Laboratory data

As measured, ZrSiO4 (ceramic, zircon, 293 to 1273 K) is found to have a linear thermal expansion coefficient of 4.2 10⁻⁶/K.